Laboratory data

Measurements on Pb (for Pb-Pb) yield a bond length of 3.493 Å. By experiment, one obtains for CaNi(CN)4(H2O)5 (C3-N3, within cyanide, for C-N) a bond length of 1.152 Å. Measurements on Ge0.62Si0.38 (amorphous, hydrogenated alloy (a-Ge-Si:H), for Ge-Ge) yield a bond length of 2.45 Å. By experiment, one obtains for La2SrCu2O6 (equatorial Cu-O, for Cu-O) a bond length of 1.938 Å. Measurements on Cs2TeI6 (Fm-3m, powder, K2PtCl6 type, for Te-I) yield a bond length of 2.92 Å. By experiment, one obtains for Mg3Al2Si3O12 (Ia-3d, garnet, tetrahedral Z site, for Si-O) a bond length of 1.635 Å. Measurements on Tl2GeTe5 (P4/mbm, tetragonal, Tl(1) site, nearest 4 neighbours, for Tl-Te) yield a bond length of 3.53 Å. Measurements on Li8SnO6 (R-3, octahedral Sn, for Sn-O) yield a bond length of 2.09 Å. Measurements on CaFe12(OH)12(H2O)4(PO4)8 (C2/c, dufrenite, shortest, Fe(3)-O(10) and Fe(4)-O(1), for Fe-O) yield a bond length of 1.93 Å. Measurements on LaAlO3 (R-3c, rhombohedral perovskite, for Al-O, 298 K) yield a bond length of 1.9 Å. By experiment, one obtains for Cs2I8 (longer bond in I3- unit, for I-I) a bond length of 3 Å. By experiment, one obtains for KCuF3 (I4/mcm, tetragonal distorted perovskite, long bond of Jahn-Teller distorted octahedron, for Cu-F) a bond length of 2.25 Å. Measurements on CuI (P63mc, wurtzite, for Cu-I) yield a bond length of 2.659 Å. By experiment, one obtains for CdSe (P63mc, wurtzite, single bond along c, for Cd-Se, along c) a bond length of 2.63 Å. Measurements on La0.57Co4Sb10.1Ge2.38 (polycrystal, filled skutterudite, guest to mixed Sb/Ge site, for La-Sb) yield a bond length of 3.36 Å. By experiment, one obtains for MgNH4PO4(H2O)6 (Pmn21, struvite, Mg-O(W3), two bonds, for Mg-O) a bond length of 2.068 Å.